## ZrO2 (monoclinic, 300 K)
Experimental results
heat capacity: 56.13 J/(mol K)